Measured properties

By experiment, one obtains for TeO2 (approximate, ferroelastic transition) a transition pressure of 0.9 GPa. By experiment, one obtains for ZnS (F-43m, zincblende, to high-pressure phase, under shock compression) a transition pressure of 17.4 GPa. Measurements on LaFeO3 (Imma, powder, orthorhombic perovskite, Ibmm, to isosymmetric low-spin Ibmm phase, first-order, sluggish, approximate, 298 K) yield a transition pressure of 38 GPa. Measurements on NH4F (II, to NH4F III, 273 K) yield a transition pressure of 1.0977 GPa. Measurements on NaBH4 (Fm-3m, α, cubic, to tetragonal, approximate) yield a transition pressure of 6 GPa. Measurements on P (black, A17, to rhombohedral A7) yield a transition pressure of 4.2 GPa. Measurements on RbBr (Fm-3m, NaCl type, to CsCl type) yield a transition pressure of 0.45 GPa. By experiment, one obtains for PuBi (Fm-3m, NaCl type (B1), to body-centred tetragonal) a transition pressure of 10 GPa. By experiment, one obtains for TmVO4 (to scheelite phase) a transition pressure of 8.8 GPa. By experiment, one obtains for Y (hR9, to hP4) a transition pressure of 25 GPa. By experiment, one obtains for ZnS (semiconductor-metal transition, 298 K) a transition pressure of 15.6 GPa. Measurements on SnTe (Fm-3m, β, rock salt, to orthorhombic γ-SnTe) yield a transition pressure of 1.8 GPa. By experiment, one obtains for SiO2 (quartz, to stishovite, on heating under pressure, approximate, 800 K) a transition pressure of 18 GPa. By experiment, one obtains for Ba (I, to phase II, 298 K) a transition pressure of 5.5 GPa. By experiment, one obtains for GeO2 (P42/mnm, rutile, to CaCl2 type) a transition pressure of 25 GPa. Measurements on Sc (Sc-III, to Sc-IV, structure unknown, 298 K) yield a transition pressure of 140 GPa.